Bandgap
- cerium scandate: 2.91 eV
- gadolinium aluminum garnet: 5.87 eV